Reported measurements

## KAlSiO4 (kalsilite, hexagonal, specific gravity of mineral)
Measured results
density: 2.61 g/cm³

## UB12 (face-centered cubic)
Measured results
density: 5.82 g/cm³

## EuIn2As2 (hexagonal, calculated from X-ray cell, 90 K)
Measured results
density: 6.438 g/cm³

## NiSb (breithauptite, 298 K)
Measured results
density: 8.639 g/cm³

## Cu2SnS3 (tetragonal, experimental, not X-ray)
Measured results
density: 4.62 g/cm³

## Cr2GeC (211 MAX phase)
Measured results
density: 6.9 g/cm³

## Bi (hexagonal)
Measured results
density: 9.808 g/cm³

## SrGeO3 (P-1, triclinic)
Measured results
density: 4.47 g/cm³

## Hg2Ge3S5
Measured results
density: 4.51 g/cm³

## Bi (rhombohedral, 293 K)
Measured results
density: 9.78 g/cm³

## Tl2Cl3
Measured results
density: 5.9 g/cm³

## MoB2
Measured results
density: 7.7 g/cm³

## NiFe2O4
Measured results
density: 5.38 g/cm³

## Al2SiO4F2 (topaz, pale pink gem, some OH for F)
Measured results
density: 3.53 g/cm³

## Mg3Si4O10(OH)2 (Cc, talc, given as specific gravity)
Measured results
density: 2.8 g/cm³

## SiC (polycrystal, β, cubic, CVD, 298 K)
Measured results
density: 3.207 g/cm³

## Ca5(PO4)3F (apatite)
Measured results
density: 3.19 g/cm³

## Cd
Measured results
density: 8.639 g/cm³

## PbCuBi11S18 (Pmc21, pekoite)
Measured results
density: 6.8 g/cm³

## MgAl2O4 (spinel)
Measured results
density: 3.582 g/cm³

## Al2O3 (ceramic, >99.8% pure, grain size 1.75 um)
Measured results
density: 3.97 g/cm³

## As (gray, printed as specific gravity)
Measured results
density: 5.73 g/cm³

## HfBr4 (cubic, 298 K)
Measured results
density: 4.9 g/cm³

## ThC1.90 (tetragonal, high-temperature phase, stable above 1410 C)
Measured results
density: 8.76 g/cm³